Q: What magnetic order has been measured for YNi3 (weak itinerant ferromagnet)?
A: ferromagnetic.

Q: What magnetic order has been measured for Fe4N (γ', 298 K)?
A: ferromagnetic.

Q: What magnetic order has been measured for Bi2NiMnO6 (double perovskite, bulk, high-pressure phase)?
A: ferromagnetic.

Task: give the experimental result for Fe3(PO4)2(H2O)4 (ludlamite).
Answer: magnetic order antiferromagnetic

Q: What magnetic order has been measured for NiCl2 (hexagonal magnetic-ion lattice)?
A: antiferromagnetic.

Q: What magnetic order has been measured for CoO (cubic (fcc))?
A: antiferromagnetic.

Q: What magnetic order has been measured for Lu2CoMnO6 (polycrystal, E*-type up-up-down-down order)?
A: antiferromagnetic.

Q: What magnetic order has been measured for Mn4.95Fe0.05Ge3 (P63/mcm, D8_8, 10 K)?
A: ferromagnetic.

Task: give the experimental result for BaCdVO(PO4)2 (columnar antiferromagnetic).
Answer: magnetic order antiferromagnetic

Task: give the experimental result for Sm3Ga5O12 (Ia-3d, garnet).
Answer: magnetic order antiferromagnetic

Task: give the experimental result for Co2VGa.
Answer: magnetic order ferromagnetic

Task: give the experimental result for CoFe2O4 (Fd-3m, polycrystal, spinel).
Answer: magnetic order ferrimagnetic

Task: give the experimental result for EuO (Fm-3m, B1 (NaCl)).
Answer: magnetic order ferromagnetic

Task: give the experimental result for La0.5Ca0.45K0.05MnO3 (powder).
Answer: magnetic order ferromagnetic

Q: What magnetic order has been measured for Cs0.8Fe1.6Se2 (245 type, ordered Fe vacancies (ThCr2Si2-type fundamental cell))?
A: antiferromagnetic.

Task: give the experimental result for Co (close-packed cubic).
Answer: magnetic order ferromagnetic

Task: give the experimental result for YbP.
Answer: magnetic order antiferromagnetic

Task: give the experimental result for La0.6667Ca0.3333MnO3 (polycrystal).
Answer: magnetic order ferromagnetic

Task: give the experimental result for LaFeAsO (spin density wave, metallic).
Answer: magnetic order antiferromagnetic

Task: give the experimental result for SmFeNi3B.
Answer: magnetic order ferromagnetic

Q: What magnetic order has been measured for Gd(OH)3 (LaCl3 type)?
A: antiferromagnetic.

Q: What magnetic order has been measured for UPt3 (coexists with superconductivity)?
A: antiferromagnetic.

Task: give the experimental result for NdCo2.5Fe1.5B.
Answer: magnetic order ferromagnetic

Task: give the experimental result for NiCl2 (hexagonal layered).
Answer: magnetic order antiferromagnetic